Values from experiment

Experiment gives La(Fe0.88Si0.12)13 a saturation moment per atom of 1.6 μB.
Experiment gives Mg1.2Fe1.6V0.2O4 (Fd-3m, spinel, quenched from 850 C) a saturation moment per atom of 0.25 μB.
Experiment gives Mn3O4 (body-centred tetragonal) a saturation moment per atom of 0.26 μB.
Experiments find that Zn0.95V0.05O (film, PLD film on sapphire, grown at 600-650 C in 0.1 Torr oxygen) has a saturation moment per atom of 0.015 μB.